As measured, UOSe is found to have a bulk modulus of 154 GPa.
YRu4P12 (Im-3, filled skutterudite) was studied experimentally, and its bulk modulus equals 183 GPa.
H (solid) was studied experimentally, and its bulk modulus equals 0.166 GPa.
As measured, MgO (periclase) is found to have a bulk modulus of 160 GPa.
As measured, (ZrO2)0.88(Y2O3)0.12 (Fm-3m, fluorite, adiabatic, Hill average from single-crystal constants, 298 K) is found to have a bulk modulus of 191 GPa.
As measured, Al (Fm-3m, isothermal, zero pressure) is found to have a bulk modulus of 72.5 GPa.
As measured, Si3N4 (Fd-3m, cubic spinel, isentropic, Birch-Murnaghan fit to shock data, zero-pressure density assumed) is found to have a bulk modulus of 300 GPa.
As measured, Zr is found to have a bulk modulus of 89.8 GPa.
SnF2 (monoclinic, adiabatic, Hill average of single-crystal constants, 293 K) was studied experimentally, and its bulk modulus equals 17.19 GPa.
Nb2SnC was studied experimentally, and its bulk modulus equals 180 GPa.
Mg0.24Fe0.72O (Fm-3m, halite) was studied experimentally, and its bulk modulus equals 151 GPa.
As measured, Ti0.6821Nb0.2460Ta0.0361Zr0.0358 (Im-3m, β (bcc), composition converted from wt%) is found to have a bulk modulus of 113.1 GPa.